Task: give the experimental result for Ni0.78Cr0.22 (approximate, composition from weight percent, 573 K).
Answer: thermal conductivity 17 W/(m K)

Q: What thermal conductivity has been measured for Pt (fcc, 300 K)?
A: 71 W/(m K).